According to lab measurements, Ni49.4Mn26.2Ga20.7Cu3.7 (polycrystal, 7M martensite, monoclinic, microwire after ordering heat treatment, composition as before treatment, 298 K) has a unit cell of a = 4.25 Å, b = 5.52 Å, c = 42.1 Å. In the laboratory, GdBa2Cu3O7 (orthorhombic 123) shows a unit cell of b = 3.898 Å. In the laboratory, Cu0.81Pd0.19 (tP28) shows a unit cell of a = 3.71 Å. According to lab measurements, Al0.36Sm3Ge0.98S7 (hexagonal) has a unit cell of a = 9.964 Å, c = 5.768 Å. According to lab measurements, BiSBr (SbSI type) has a unit cell of a = 8.02 Å, b = 4.01 Å, c = 9.7 Å. According to lab measurements, RuS2 (Pa-3, pyrite) has a unit cell of a = 5.611 Å. According to lab measurements, Mn (cubic, 298 K) has a unit cell of a = 8.89 Å. According to lab measurements, AsCr0.5V0.5 (MnP type, 80 K) has a unit cell of a = 5.707 Å, b = 3.368 Å, c = 6.237 Å. In the laboratory, NpSb (Fm-3m, NaCl type) shows a unit cell of a = 6.249 Å. In the laboratory, Na3.26Sr2.74InP4 (hexagonal, 200 K) shows a unit cell of a = 9.511 Å, c = 7.436 Å. According to lab measurements, VBr2 (P-3m1, CdI2 type, 298 K) has a unit cell of a = 3.78 Å, c = 6.23 Å. According to lab measurements, Ca2Al3O6(OH)(H2O) has a unit cell of a = 12.426 Å, b = 12.809 Å, c = 8.864 Å. According to lab measurements, BeS (F-43m, zincblende) has a unit cell of a = 4.87 Å. According to lab measurements, Eu14Mo4O33 (powder, rhombohedral, Sm14Mo4O33 type, hexagonal cell) has a unit cell of c = 9.54 Å. In the laboratory, CaPd3O4 (Pm-3n, powder, NaxPt3O4 type) shows a unit cell of a = 5.746 Å. In the laboratory, CeRu4Sn6 (I-42m, tetragonal) shows a unit cell of a = 6.881 Å, c = 9.752 Å.